Measured properties

## CeSb
Lab-measured results
magnetic order: antiferromagnetic